Laboratory data

formula	unit cell (experimental)
CeFeO3 (orthorhombic)	a = 5.541 Å, b = 5.577 Å, c = 7.809 Å
LiF	a = 4.018 Å
Tb (α, 298 K)	a = 3.606 Å, c = 5.697 Å
Ca5(PO4)3OH (apatite)	a = 9.421 Å, c = 6.882 Å
TiCu (P4/nmm, γ, B11)	a = 3.11 Å, c = 5.89 Å
MgO (Fm-3m, B1)	a = 4.208 Å
LiAlSi2O6 (spodumene)	a = 9.5 Å, c = 5.24 Å
Tb2O3 (B-type (monoclinic))	a = 13.92 Å, b = 3.536 Å, c = 8.646 Å
(Cd(NH3)5)(Cd(NH3)3)(Re4Te4(CN)12)(H2O)4 (triclinic)	a = 12.726 Å, b = 13.408 Å, c = 13.918 Å
MgCNi3 (Pm-3m, cubic anti-perovskite)	a = 3.812 Å
FePd3 (Pm-3m, cP4, L1_2 type)	a = 3.851 Å
Na (α)	a = 3.767 Å, c = 6.154 Å
Er(Rh0.85Ru0.15)4B4 (I41/acd, LuRu4B4 type)	a = 7.468 Å, c = 14.862 Å
CaTl (Pm-3m, CsCl type (B2))	a = 3.858 Å
KAl2Si3BO10(OH)2 (boromuscovite 1M)	a = 5.077 Å, b = 8.775 Å, c = 10.061 Å
Ba10(ReO5)6F2 (P63cm, apatite)	a = 10.83 Å, c = 7.855 Å
BaV2(P2O7)2 (β)	a = 6.269 Å, b = 7.864 Å, c = 6.159 Å
Al3FeSi (γ(AlFeSi), monoclinic)	a = 17.8 Å, b = 10.25 Å, c = 8.9 Å
AlN (hexagonal)	a = 3.104 Å, c = 4.966 Å
Al2O3 (trigonal)	a = 4.757 Å, c = 12.988 Å
CaAl2Si6O16(H2O)4 (yugawaralite)	a = 6.725 Å
YO(OH) (powder, monoclinic YO(OH) type, deuterated, YO(OD))	a = 5.95 Å, b = 3.65 Å, c = 4.3 Å
YbVO4 (I41/amd, zircon type)	a = 7.034 Å, c = 6.243 Å
Sm26(Co0.65Ga0.35)17 (Sm26(Co0.65Ga0.35)17 type)	a = 11.713 Å, c = 15.171 Å